What is the band gap of elemental sulfur (S)? It is 2.6 eV.

CuBiS2 is known to have a band gap of 1.65 eV.